Laboratory data

Experiments find that Al4SiO8 (mullite, 298 K) has an elastic constant C23 of 121.9 GPa.
Experiments find that CaSO4(H2O)2 (gypsum) has an elastic constant C23 of 32 GPa.
Experiment gives Li2SO4(H2O) (monoclinic, 298 K) an elastic constant C23 of 3.68 GPa.
Experiment gives Mg1.8Fe0.2SiO4 (olivine, 300 K) an elastic constant C23 of 74.8 GPa.
Experiments find that ZnSO4(H2O)7 (orthorhombic, 298 K) has an elastic constant C23 of 19.8 GPa.
Experiment gives Mn2SiO4 (olivine, 298 K) an elastic constant C23 of 92 GPa.
Experiment gives Mg2GeO4 (olivine, 298 K) an elastic constant C23 of 66 GPa.
Experiment gives Zn4Si2O7(OH)2(H2O) (hemimorphite, 298 K) an elastic constant C23 of 49.6 GPa.
Experiments find that Cs2SO4 (orthorhombic, 293 K) has an elastic constant C23 of 18 GPa.
Experiments find that MgSiO3 (enstatite (orthorhombic pyroxene), 298 K) has an elastic constant C23 of 52.7 GPa.
Experiment gives Fe2SiO4 (fayalite (olivine), adiabatic, recommended from several dynamic techniques, 298 K) an elastic constant C23 of 92 GPa.
Experiment gives BaSO4 (barite, 298 K) an elastic constant C23 of 30 GPa.
Experiment gives MgSiO3 (enstatite, 298 K) an elastic constant C23 of 53 GPa.
Experiments find that NH4LiSO4 (II, 285.15 K) has an elastic constant C23 of 23 GPa.
Experiments find that U (α, adiabatic, 298 K) has an elastic constant C23 of 107.91 GPa.
Experiments find that Al2SiO5 (andalusite, 298 K) has an elastic constant C23 of 81 GPa.
Experiment gives (NH4)2SO4 (293 K) an elastic constant C23 of 14.56 GPa.
Experiments find that MgSiO3 (orthorhombic perovskite) has an elastic constant C23 of 139 GPa.
Experiment gives Ga (α-Ga) an elastic constant C23 of 31 GPa.
Experiment gives NaMgF3 (perovskite (orthorhombic), 298 K) an elastic constant C23 of 43.1 GPa.
Experiments find that SrSO4 (celestite, 298 K) has an elastic constant C23 of 61.9 GPa.
Experiment gives U (orthorhombic, adiabatic, 298 K) an elastic constant C23 of 107.6 GPa.
Experiments find that Mg2SiO4 (forsterite) has an elastic constant C23 of 72.6 GPa.